- ZnS (298 K): zone-centre LO phonon (lab-measured) 349 cm⁻¹
- GaN (F-43m, 3C, zero-pressure value of linear fit): zone-centre LO phonon (lab-measured) 743 cm⁻¹